Experimental results

- PbO2 (tetragonal, 293 K): refractive index (experimental) 2.229
- Al2O3 (R-3c, at 590 nm, corundum, ruby, Cr-doped, along c): refractive index (experimental) 1.762
- Al(UO2)2(PO4)2(OH)(H2O)8 (at 589 nm, threadgoldite, middle principal value): refractive index (experimental) 1.583
- TlGa(SO4)2(H2O)12 (at 589 nm, alum, 283 to 293 K): refractive index (experimental) 1.5067
- Al2SiO4F2 (topaz, limpid topaz, listed as ordinary, least principal value): refractive index (experimental) 1.61
- Pb5(VO4)3Cl (at 589 nm, vanadinite, mean index): refractive index (experimental) 2.34
- Ca5(AsO4)3(OH) (at 589 nm, apatite, in the basal plane): refractive index (experimental) 1.687
- (NH4)3H(SO4)2 (at 589 nm, letovicite, natural, middle principal value): refractive index (experimental) 1.516